[measured] Ti2O3 (R-3c, tistarite, to Th2S3 type, Pnma, 1850 K): transition pressure = 19 GPa
[measured] Se (Se I, rh(3), to monoclinic mon(3) Se II): transition pressure = 14 GPa